{"formula": "Hg (solid, zero field)", "source": "measured", "superconducting temperature [K]": 4.2}
{"formula": "NbN (film, on MgO substrate)", "source": "measured", "superconducting temperature [K]": 13}
{"formula": "Ag4Ge (hcp)", "source": "measured", "superconducting temperature [K]": 0.85}
{"formula": "Bi2Sr2Ca2Cu3O10 (Bi2223, Pb partly substituted for Bi)", "source": "measured", "superconducting temperature [K]": 110}